The bandgap of AgAsS2 is 2.08 eV.

Ytterbium monosulfide is characterized by a bandgap of 1.0 eV.